Laboratory data

As measured, ThF2(SO4)(H2O) is found to have a monoclinic angle β of 96.755 °. As measured, BaSnS3 (monoclinic) is found to have a monoclinic angle β of 90.15 °.